Cu0.7059Zn0.2941 (as cast, 293 K) by measurement -> density 8440 kg/m³